Measurements on VF5 (to bridging F, for V-F) yield a bond length of 1.97 Å. By experiment, one obtains for EuS (Fm-3m, NaCl type (B1), for Eu-S) a bond length of 2.984 Å.